Mg2SiO4 (298 K) by measurement -> volume thermal expansion coefficient 27.2 10⁻⁶/K
NaBr (mean over range, 89 to 194 K) by measurement -> volume thermal expansion coefficient 107 10⁻⁶/K
MgSiO3 (enstatite, 300 K) by measurement -> volume thermal expansion coefficient 30 10⁻⁶/K
H2O (ice, 263 K) by measurement -> volume thermal expansion coefficient 155 10⁻⁶/K
Cd (hcp, solid near melting point) by measurement -> volume thermal expansion coefficient 126 10⁻⁶/K
ZrCl4 (P2/c, monoclinic, 293 to 373 K) by measurement -> volume thermal expansion coefficient 89 10⁻⁶/K
CaF2 (fluorite, 298 K) by measurement -> volume thermal expansion coefficient 63 10⁻⁶/K
Pb (293 K) by measurement -> volume thermal expansion coefficient 86.4 10⁻⁶/K
KF (Fm-3m, B1, 194 to 273 K) by measurement -> volume thermal expansion coefficient 100 10⁻⁶/K
AsCl3 (mean over range, 79 to 194 K) by measurement -> volume thermal expansion coefficient 190 10⁻⁶/K
CsCl (Pm-3m, CsCl type, 298 K) by measurement -> volume thermal expansion coefficient 136 10⁻⁶/K
KCl (500 K) by measurement -> volume thermal expansion coefficient 126 10⁻⁶/K
Mg2Si2O6 (enstatite, 1073 K) by measurement -> volume thermal expansion coefficient 33 10⁻⁶/K
Fe (300 K) by measurement -> volume thermal expansion coefficient 35.1 10⁻⁶/K
NaCl (175 K) by measurement -> volume thermal expansion coefficient 103 10⁻⁶/K
SiO2 (β-quartz, 848 to 1373 K) by measurement -> volume thermal expansion coefficient 0 10⁻⁶/K
PbTiO3 (313 to 713 K) by measurement -> volume thermal expansion coefficient -18 10⁻⁶/K
BaSO4 (mean over range, 90 to 195 K) by measurement -> volume thermal expansion coefficient 60 10⁻⁶/K
SeO3 (78 to 195 K) by measurement -> volume thermal expansion coefficient 90 10⁻⁶/K
Nb2O5 (from lattice parameter fit, monoclinic cell, 298 to 1073 K) by measurement -> volume thermal expansion coefficient 8.8015 10⁻⁶/K
SiB6 (orthorhombic, 293 to 1463 K) by measurement -> volume thermal expansion coefficient 18.15 10⁻⁶/K
MgO (Fm-3m, periclase, 300 K) by measurement -> volume thermal expansion coefficient 31.2 10⁻⁶/K
Ni2SiO4 (olivine, 300 K) by measurement -> volume thermal expansion coefficient 27.3 10⁻⁶/K
Fe3Al2(SiO4)3 (garnet (almandine), 1073 K) by measurement -> volume thermal expansion coefficient 30 10⁻⁶/K